Values from experiment

As measured, LiCuVO4 (3D spin-spiral order, zero field) is found to have a Néel temperature of 2.5 K.
Mn0.65Fe0.35Ge (P213, B20, helimagnetic ordering temperature) was studied experimentally, and its Néel temperature equals 150 K.
Mn1.8Fe0.2O3 (upper of two transitions) was studied experimentally, and its Néel temperature equals 40 K.
As measured, PuPd3 (Pm-3m, AuCu3 type) is found to have a Néel temperature of 24 K.
GdSi2 was studied experimentally, and its Néel temperature equals 27 K.
As measured, Ce2O3 is found to have a Néel temperature of 6 K.
As measured, Ca4Mn3O10 (layered perovskite, approximate) is found to have a Néel temperature of 113 K.
As measured, Rb2CoF4 is found to have a Néel temperature of 101 K.